## Zr2Al3C4 (ceramic)
Experimental results
Young's modulus: 362 GPa

## SiO2 (high quartz, high-temperature phase)
Experimental results
Young's modulus: 99.1 GPa

## (ZrO2)0.9548(Y2O3)0.0452 (293 K)
Experimental results
Young's modulus: 210 GPa

## Fe (along [111])
Experimental results
Young's modulus: 260 GPa

## Al (150 K)
Experimental results
Young's modulus: 75 GPa

## Al2O3 (ceramic, 99.5% pure, porosity below 1%)
Experimental results
Young's modulus: 357 GPa

## Be (hexagonal)
Experimental results
Young's modulus: 293 GPa

## Mo2C (hexagonal)
Experimental results
Young's modulus: 533 GPa

## In (face-centred tetragonal)
Experimental results
Young's modulus: 11 GPa

## BeO (298 K)
Experimental results
Young's modulus: 386 GPa

## Al2O3 (ceramic, dense)
Experimental results
Young's modulus: 410 GPa

## Cr2GeC (211 MAX phase)
Experimental results
Young's modulus: 208 GPa

## TiN (film, 1.6 um film on steel, 15 min pre-sputtering)
Experimental results
Young's modulus: 454 GPa

## SiC (673 K)
Experimental results
Young's modulus: 381.48 GPa

## Ti
Experimental results
Young's modulus: 108.3 GPa

## Be2C (fiber or wire)
Experimental results
Young's modulus: 310 GPa

## Fe0.9902Mo0.0098 (minor C, Si, Mn, 0.27% Ni impurities, 298 K)
Experimental results
Young's modulus: 209.37 GPa

## Al (in compression)
Experimental results
Young's modulus: 70 GPa

## ZnAl2O4 (Fd-3m, ceramic, spinel, fully dense)
Experimental results
Young's modulus: 242 GPa

## SnTe (Fm-3m, 4.5e+20 carriers per cm³, NaCl type, along [111], 298 K)
Experimental results
Young's modulus: 28.1 GPa

## Be (P63/mmc, hcp, average modulus)
Experimental results
Young's modulus: 303 GPa

## Zn (isotropic)
Experimental results
Young's modulus: 108.4 GPa

## H2O (amorphous, high-density amorphous ice, 77 K)
Experimental results
Young's modulus: 12.5 GPa

## Ta (300 K)
Experimental results
Young's modulus: 183.1 GPa

## Al2O3 (polycrystal, polycrystalline fibre, approximate)
Experimental results
Young's modulus: 379 GPa

## Al (polycrystal, annealed, commercial purity)
Experimental results
Young's modulus: 70 GPa

## Sn (cast)
Experimental results
Young's modulus: 49.9 GPa

## PbZr0.52Ti0.48O3 (ceramic, poled commercial ceramic)
Experimental results
Young's modulus: 78 GPa

## Zr0.88Y0.24O2.12 (Fm-3m, cubic, typically 12% yttria)
Experimental results
Young's modulus: 232 GPa

## Ni (commercially pure nickel (Ni 200), 373 K)
Experimental results
Young's modulus: 200 GPa

## W0.962Mo0.038 (W-2 wt% Mo)
Experimental results
Young's modulus: 400 GPa

## As2Se3 (amorphous, glass)
Experimental results
Young's modulus: 18.3 GPa